Measured properties

Experiments find that Gd(Fe0.50Al0.50)12 (I4/mmm, ThMn12 type, 300 K) has a saturation moment per atom of 0.162 μB.

Experiment gives EuRu4Sb12 (filled skutterudite, printed per Eu) a saturation moment per atom of 0.429 μB.